## GaAs (film, in film plane, strained by Si(001) substrate, in the basal plane, 293 to 723 K)
Lab-measured results
linear thermal expansion coefficient: 3.46 10⁻⁶/K

## Sm2O3 (B, 298 to 773 K)
Lab-measured results
linear thermal expansion coefficient: 9.06 10⁻⁶/K

## La0.75Sr0.2MnO3 (ceramic, in air, mean over linear region between room temperature and 900 C, oxygen content nominal)
Lab-measured results
linear thermal expansion coefficient: 10.7 10⁻⁶/K

## Be (commercial wire, typical value)
Lab-measured results
linear thermal expansion coefficient: 12 10⁻⁶/K

## U0.45Pu0.55C (300 to 1800 K)
Lab-measured results
linear thermal expansion coefficient: 11.6 10⁻⁶/K

## ZrC (273 to 1798 K)
Lab-measured results
linear thermal expansion coefficient: 6.83 10⁻⁶/K

## Al2SiO5 (kyanite, natural sample, along b, 298 to 1073 K)
Lab-measured results
linear thermal expansion coefficient: 6.52 10⁻⁶/K

## SiO2 (tridymite)
Lab-measured results
linear thermal expansion coefficient: 17.5 10⁻⁶/K

## Er (P63/mmc, powder, hcp, average over axes, from lattice constants, 100 to 302 K)
Lab-measured results
linear thermal expansion coefficient: 10 10⁻⁶/K

## SiO2 (cristobalite, approximate value, 298 K)
Lab-measured results
linear thermal expansion coefficient: 17 10⁻⁶/K

## Al2O3 (ceramic, 99.5% alumina, 298 to 873 K)
Lab-measured results
linear thermal expansion coefficient: 7.5 10⁻⁶/K

## ZrW2O8 (α, 298 K)
Lab-measured results
linear thermal expansion coefficient: -9 10⁻⁶/K